In the laboratory, CaB6O8(OH)4(H2O)3 (P21/c, at 589 nm, gowerite, least principal value) shows a refractive index of 1.485.